Values from experiment

Q: What melting point has been measured for NH2OH (solid)?
A: 34 °C.

Q: What melting point has been measured for CaF2?
A: 1402 °C.

Q: What melting point has been measured for Cr23C6 (incongruent)?
A: 1518 °C.

Task: give the experimental result for Zr.
Answer: melting point 1845 °C

Task: give the experimental result for Li.
Answer: melting point 178.8 °C

Q: What melting point has been measured for AlCl3?
A: 192.5 °C.

Q: What melting point has been measured for SiB6 (orthorhombic)?
A: 1864 °C.

Task: give the experimental result for Mo3Si (cubic).
Answer: melting point 2050 °C

Task: give the experimental result for Cu3P.
Answer: melting point 1022 °C

Q: What melting point has been measured for NiO?
A: 1985 °C.

Task: give the experimental result for CrF4O (monoclinic).
Answer: melting point 55 °C

Task: give the experimental result for Al2O3 (sapphire, listed as melting or softening point).
Answer: melting point 2040 °C

Task: give the experimental result for ZrTiO4 (incongruent).
Answer: melting point 1878 °C

Q: What melting point has been measured for As (grey, above the listed boiling point of 633 C, so under pressure)?
A: 817 °C.

Task: give the experimental result for HgTl2SiSe4 (tetragonal, incongruent).
Answer: melting point 430 °C

Task: give the experimental result for SeF6 (triple point, under own vapour pressure).
Answer: melting point -34.6 °C